Laboratory data

Experiment gives ThO2 (thermionic) a work function of 2.55 eV.

Experiments find that ZrB2 ((0001) face) has a work function of 4.58 eV.

Experiments find that K has a work function of 2.3 eV.

Experiments find that Ge has a work function of 4.62 eV.

Experiments find that LaB6 ((346) face, clean, bulk B/La = 5.86, 298 K) has a work function of 2.9 eV.

Experiment gives Tb a work function of 3.05 eV.

Experiments find that Cu (fcc) has a work function of 4.51 eV.

Experiments find that Mo has a work function of 4.57 eV.

Experiments find that Cu has a work function of 4.36 eV.

Experiment gives W ((001) face) a work function of 4.56 eV.

Experiment gives Hf a work function of 3.65 eV.

Experiments find that W ((510) face) has a work function of 4.43 eV.

Experiment gives ThO2 (thermionic cathode material) a work function of 2.78 eV.

Experiments find that Ni (Richardson value with A = 1380 A/cm2/K2) has a work function of 5.03 eV.

Experiments find that Mo (Im-3m, (100) face, bcc, effective Richardson work function, 1600 to 1900 K) has a work function of 4.35 eV.

Experiments find that Co (Fm-3m, fcc) has a work function of 5 eV.